Laboratory data

formula & method & electronic permittivity \\
\hline
GaSe (ε, in the basal plane) & experiment & 6.73 \\
ZrSiO4 (I41/amd, zircon, above 10^12 Hz) & experiment & 3.84 \\
Pb0.93Sn0.07Se (Fm-3m, NaCl type, 300 K) & experiment & 25 \\
AlN (P63mc, wurtzite, along c) & experiment & 4.36 \\